Values from experiment

Task: give the experimental result for Cu (for Cu).
Answer: Frenkel pair formation energy 3.5 eV

Q: What Frenkel pair formation energy has been measured for AgCl (rock salt, for Ag)?
A: 1.35 eV.

Q: What Frenkel pair formation energy has been measured for BaF2 (Fm-3m, CaF2 type, for F)?
A: 1.86 eV.

Task: give the experimental result for PbF2 (β, for F).
Answer: Frenkel pair formation energy 1.07 eV

Q: What Frenkel pair formation energy has been measured for TiO2 (P42/mnm, rutile, cation Frenkel enthalpy, derived from Nb-doped conductivity data at only two temperatures, for Ti)?
A: 4.7 eV.

Task: give the experimental result for CuCl (γ, for Cu).
Answer: Frenkel pair formation energy 1.11 eV

Q: What Frenkel pair formation energy has been measured for AgBr (Fm-3m, rocksalt, Debye-Hückel corrected, for Ag)?
A: 1.13 eV.

Task: give the experimental result for AgI (P63mc, wurtzite, for Ag).
Answer: Frenkel pair formation energy 0.69 eV

Task: give the experimental result for Pt (for Pt).
Answer: Frenkel pair formation energy 5 eV

Q: What Frenkel pair formation energy has been measured for AgBr (Fm-3m, rocksalt, Debye-Hückel defect interactions included, for Ag)?
A: 1.13 eV.

Q: What Frenkel pair formation energy has been measured for CaF2 (Fm-3m, CaF2 type, for F)?
A: 2.5 eV.

Q: What Frenkel pair formation energy has been measured for AgBr (for Ag)?
A: 1.1 eV.

Q: What Frenkel pair formation energy has been measured for AgI (β)?
A: 0.7 eV.

Task: give the experimental result for PbF2 (Fm-3m, β, fluorite, 100 ppm La3+ doped, for F).
Answer: Frenkel pair formation energy 1.14 eV

Q: What Frenkel pair formation energy has been measured for CaF2 (for F)?
A: 2.71 eV.

Task: give the experimental result for CaF2 (anion Frenkel pair formation enthalpy, for F, 500 to 1000 K).
Answer: Frenkel pair formation energy 2.71 eV